Measured properties

When Na (second of two exponential terms, for Na, 195 to 371 K) is measured, the activation energy of diffusion is 48.1 kJ/mol.

Researchers measured CrMnFeCoNi (fcc, tracer diffusion, for Fe) and found that its activation energy of diffusion is 309 kJ/mol.

Researchers measured Mo0.4Ti0.6 (β, chemical interdiffusion, for Mo, 1483 to 1873 K) and found that its activation energy of diffusion is 255.4 kJ/mol.

When Mg (for Ag, along c, 752 to 913 K) is measured, the activation energy of diffusion is 133.1 kJ/mol.

When Ti (polycrystal, β, for Ag, 1213 to 1923 K) is measured, the activation energy of diffusion is 180 kJ/mol.

When Cu (for Au, 993 to 1350 K) is measured, the activation energy of diffusion is 206 kJ/mol.

Researchers measured Mo (for Mo, 1873 to 2473 K) and found that its activation energy of diffusion is 422 kJ/mol.

When Li (for Ga, 389 to 446 K) is measured, the activation energy of diffusion is 54 kJ/mol.

Researchers measured Zr (α, for C, 873 to 1123 K) and found that its activation energy of diffusion is 152 kJ/mol.

When Cu0.91Zn0.09 (polycrystal, chemical interdiffusion coefficient, for Zn, 1105 to 1223 K) is measured, the activation energy of diffusion is 182 kJ/mol.

Researchers measured Na (polycrystal, for Rb, 272 to 359 K) and found that its activation energy of diffusion is 35.55 kJ/mol.

When Fe (γ, for C) is measured, the activation energy of diffusion is 141.5 kJ/mol.

When Fe (γ, for V, 1375 to 1629 K) is measured, the activation energy of diffusion is 274 kJ/mol.

When Cr0.84Fe0.16 (polycrystal, for Cr, 1313 to 1673 K) is measured, the activation energy of diffusion is 268.8 kJ/mol.

When Ni51.8Al48.2 (Pm-3m, B2, for Ni, 1050 to 1500 K) is measured, the activation energy of diffusion is 288 kJ/mol.

Researchers measured Pu0.4Zr0.6 (εβ, intrinsic diffusion in concentration gradient, for Pu) and found that its activation energy of diffusion is 113 kJ/mol.